Measured properties

composition & method & unit cell \\
\hline
Cu2ZnGeSe4 (tetragonal) & experiment & a = 5.61 Å \\
Fe3Al2Si3O12 (Ia-3d, almandite (garnet), 296 K) & experiment & a = 11.532 Å \\
UN1.75 & experiment & a = 10.58 Å \\
AlP (298 K) & experiment & a = 5.463 Å \\
La0.6Ca0.4Fe0.6Mn0.4O3 (cubic) & experiment & a = 3.858 Å \\
LiAlSiO4 (high-quartz type) & experiment & a = 10.497 Å, c = 11.2 Å \\
BC2N (cubic, diamond-like) & experiment & a = 3.642 Å \\
Ti0.9725Ag0.0275 (P63/mmc, α (cph, A3), commercial-purity titanium, interstitials possible) & experiment & a = 2.945 Å, c = 4.692 Å \\
Tl2S (R3, carlinite) & experiment & a = 12.12 Å, c = 18.175 Å \\
Li3In2(PO4)3 (β, monoclinic high-temperature modification) & experiment & a = 8.575 Å \\
Ni2Si (δ, C23, phase stable below 981 C) & experiment & a = 5.022 Å, b = 3.741 Å, c = 7.088 Å \\
PbGe4O9 (otjisumeite) & experiment & a = 6.945 Å, b = 6.958 Å, c = 9.279 Å \\
Na2Ga2As3 (monoclinic) & experiment & a = 13.175 Å, b = 6.705 Å, c = 14.459 Å \\
SrSe (Fm-3m, rock-salt (B1)) & experiment & a = 6.234 Å \\
Tl3Ir(NO2)6 & experiment & a = 10.75 Å \\
CoGa2O4 (Fd-3m, spinel, quenched from 1073 K) & experiment & a = 8.324 Å \\
LaRhO3 (perovskite, only a listed) & experiment & a = 3.94 Å \\
Al4Mn (decagonal quasicrystal, rounded period along tenfold axis, along c) & experiment & c = 12 Å \\
Bi2Sr2CaCu2O8 (orthorhombic subcell, Amaa setting) & experiment & a = 5.399 Å, b = 5.414 Å, c = 30.904 Å \\
InFe2O4 (R-3m, (1,1)-type) & experiment & c = 26.11 Å \\
SrFe0.75Ti0.25O3 (Fm-3m, powder, cubic perovskite, doubled cell, annealed in nitrogen, 298 K) & experiment & a = 7.834 Å \\
AuPb2 (I4/mcm, CuAl2 type) & experiment & a = 7.325 Å, c = 5.655 Å \\
TmBa2Cu3O7 (orthorhombic) & experiment & a = 3.836 Å \\
(NH4)2Ti(S2O7)3 (P-3) & experiment & a = 9.869 Å, c = 10.999 Å \\
Ti (P63/mmc, hcp (α), 293 K) & experiment & a = 2.95 Å, c = 4.68 Å \\
B2O3 (boron oxide-II, high-pressure form, Ccm21 setting) & experiment & a = 4.613 Å, b = 7.803 Å, c = 4.129 Å \\
Fe5Mn5Si2C2 (Mn5SiC type) & experiment & a = 10.108 Å, b = 7.998 Å, c = 7.546 Å \\
PbK2P2O7 (high-temperature form, monoclinic) & experiment & a = 9.992 Å, b = 5.887 Å, c = 6.978 Å \\
(XeF5)(AsF6) & experiment & a = 5.886 Å, b = 16.564 Å, c = 8.051 Å \\
Ga7V6 (I-43m, Zn8Cu5 type) & experiment & a = 9.197 Å \\
SrC2 (C11 type) & experiment & a = 4.12 Å, c = 6.69 Å \\
Nd4S7 (tetragonal) & experiment & a = 7.915 Å, c = 8.029 Å \\